composition & method & longitudinal speed of sound [m/s] \\
\hline
Pd (Fm-3m, fcc, 293 K) & experiment & 4540 \\
Ni (unmagnetised, soft, 293 K) & experiment & 5608 \\
Pt (face-centered cubic) & experiment & 4075 \\
Ce (Fm-3m, fcc, 293 K) & experiment & 2300 \\